NH4H2PO4 | lab-measured | piezoelectric coefficient d36 49 pC/N